Laboratory data

Experiments find that VO(OH) (montroseite) has a density of 4 g/cm³.

Experiment gives Zn3Pb3TeV2O14 (polycrystal, trigonal) a density of 6.374 g/cm³.

Experiments find that NiO (bunsenite) has a density of 6.8 g/cm³.

Experiment gives Mg2B12O20(H2O)15 (macallisterite) a density of 1.867 g/cm³.